Experimental results

## CdSe (donor, for Se vacancy)
Lab-measured results
defect level below the conduction band: 0.14 eV

## KCl (thermal trap depth, undeformed, additively coloured, peak at -57 C, literature frequency factor used, for F' centre (anion vacancy with two electrons))
Lab-measured results
defect level below the conduction band: 0.5 eV

## GaP (isoelectronic electron trap, ground state, in complex with Cu on Ga site, for N pair (NN1))
Lab-measured results
defect level below the conduction band: 0.13 eV

## ZnO (donor, neutral Zn interstitial (first ionisation), approximate, for Zn interstitial)
Lab-measured results
defect level below the conduction band: 0.05 eV